Measured properties

Nd (hexagonal) was studied experimentally, and its cohesive energy equals 3.4 eV per atom.
Nb was studied experimentally, and its cohesive energy equals 7.45 eV per atom.
B was studied experimentally, and its cohesive energy equals 5.77 eV per atom.
As measured, CuGaSe2 is found to have a cohesive energy of 3.456 eV per atom.
As measured, Cl (solid, heat of sublimation) is found to have a cohesive energy of 1.4 eV per atom.
As measured, Xe (fcc) is found to have a cohesive energy of 0.17 eV per atom.
As measured, Ti (sublimation energy) is found to have a cohesive energy of 4.89 eV per atom.
GaP (F-43m, sphalerite, atomization enthalpy at 298 K, 298 K) was studied experimentally, and its cohesive energy equals 3.677 eV per atom.
As measured, K (enthalpy of atomization) is found to have a cohesive energy of 0.93 eV per atom.
Si (Fd-3m, diamond, energy of sublimation) was studied experimentally, and its cohesive energy equals 4.9 eV per atom.
Au (average of reported experimental values) was studied experimentally, and its cohesive energy equals 3.73 eV per atom.
As measured, HgI2 is found to have a cohesive energy of 1.23 eV per atom.
Si (sublimation enthalpy) was studied experimentally, and its cohesive energy equals 4.68 eV per atom.
Pd (fcc) was studied experimentally, and its cohesive energy equals 3.936 eV per atom.
As measured, B (heat of sublimation at 300 K, 300 K) is found to have a cohesive energy of 5.6 eV per atom.
As measured, BeCl2 is found to have a cohesive energy of 3.66 eV per atom.